| compound | monoclinic angle β [°], measured |
|---|---|
| Ni3(AsO4)2(H2O)8 (monoclinic) | 102.1 |